Measured properties

In the laboratory, Pb3Mn2MoO9 (perovskite) shows a Néel temperature of 90 K. According to lab measurements, FeMoO4 (II) has a Néel temperature of 45 K. According to lab measurements, RuSr2EuCu2O8 (Ru sublattice, canted antiferromagnet with weak ferromagnetism) has a Néel temperature of 133 K. In the laboratory, Nd0.6Y0.4MnO3 (Pnma, orthorhombic perovskite) shows a Néel temperature of 54 K.